Values from experiment

By experiment, one obtains for CuFe4(SO4)6(OH)2(H2O)20 (cuprocopiapite) a unit cell of a = 7.31 Å, b = 18.15 Å, c = 7.25 Å. By experiment, one obtains for PtS (P42/mmc, cooperite) a unit cell of a = 3.47 Å, c = 6.12 Å.